Experimental results

- Co (K1, uniaxial, 97 K): magnetic anisotropy constant (lab-measured) 0.79 MJ/m³
- Cu2MnAl (Fm-3m, L2_1, K1, unstrained): magnetic anisotropy constant (lab-measured) -0.00011 MJ/m³
- Y2Co17 (hexagonal, K1, 298 K): magnetic anisotropy constant (lab-measured) -0.29 MJ/m³
- Au4Mn (uniaxial constant Ku, extrapolated to 0 K, 0 K): magnetic anisotropy constant (lab-measured) 0.3 MJ/m³
- Fe0.10Co0.20Ni0.70 (Fm-3m, fcc, K1; alloy percentages not stated as at.% or wt.%, 871 K): magnetic anisotropy constant (lab-measured) 0 MJ/m³
- YCo5 (uniaxial constant Ku): magnetic anisotropy constant (lab-measured) 5 MJ/m³
- Sm3Fe5O12 (Ia-3d, garnet, K1, 77 K): magnetic anisotropy constant (lab-measured) -0.143 MJ/m³
- MnTi0.27Fe1.73O4 (K1, 4.35 K): magnetic anisotropy constant (lab-measured) 0.23 MJ/m³
- Fe0.105Co0.099Ni0.796 (K1; composition converted from mass %, 671 K): magnetic anisotropy constant (lab-measured) -0.0002 MJ/m³
- Lu2Co17 (uniaxial K1): magnetic anisotropy constant (lab-measured) -0.2 MJ/m³
- Ni0.76Fe2.16O4 (77 K): magnetic anisotropy constant (lab-measured) -0.0042 MJ/m³
- Pr2Fe14B: magnetic anisotropy constant (lab-measured) 5 MJ/m³
- Al0.105Fe2.877O4 (K1, 290 K): magnetic anisotropy constant (lab-measured) -0.014 MJ/m³
- TbMn2Ge2 (K1): magnetic anisotropy constant (lab-measured) 8.4 MJ/m³
- Co (hexagonal, 298 K): magnetic anisotropy constant (lab-measured) 0.412 MJ/m³
- Mn0.96Co0.056Fe1.97O4 (K1, 200 K): magnetic anisotropy constant (lab-measured) 0.021 MJ/m³
- Fe3O4 (spinel, K1, 298 K): magnetic anisotropy constant (lab-measured) -0.012 MJ/m³
- Mn0.50Fe2.50O4 (90 K): magnetic anisotropy constant (lab-measured) -0.0107 MJ/m³
- Fe0.879Si0.121 (α-Fe solid solution, 6.5 wt% Si): magnetic anisotropy constant (lab-measured) 0.02 MJ/m³
- CuFe2O4 (K1, 293 K): magnetic anisotropy constant (lab-measured) -0.006 MJ/m³
- Sm2Fe17N3 (298 K): magnetic anisotropy constant (lab-measured) 9 MJ/m³
- Mg0.75Fe2.25O4 (K1, 88 K): magnetic anisotropy constant (lab-measured) -0.0122 MJ/m³
- Fe0.9035Si0.0965 (K1, 298 K): magnetic anisotropy constant (lab-measured) 0.0285 MJ/m³
- Li0.55Fe2.45O4 (ordered, 298 K): magnetic anisotropy constant (lab-measured) -0.0083 MJ/m³
- Co0.199Ni0.801 (K1, 298 K): magnetic anisotropy constant (lab-measured) -0.0004 MJ/m³
- MnFe2O4 (82 K): magnetic anisotropy constant (lab-measured) -0.0229 MJ/m³
- YCo5 (298 K): magnetic anisotropy constant (lab-measured) 5.5 MJ/m³
- Fe (whiskers, 273 K): magnetic anisotropy constant (lab-measured) 0.0477 MJ/m³
- BaFe12O19 (P63/mmc, magnetoplumbite, 0 K): magnetic anisotropy constant (lab-measured) 0.45 MJ/m³
- Ca3Fe3.4V1.5Sc0.1O12 (garnet, 293 K): magnetic anisotropy constant (lab-measured) -7.6e-05 MJ/m³
- Fe0.1Co0.4Ni0.5 (653 K): magnetic anisotropy constant (lab-measured) -0.0009 MJ/m³
- Y2Co17 (hexagonal, 298 K): magnetic anisotropy constant (lab-measured) -0.34 MJ/m³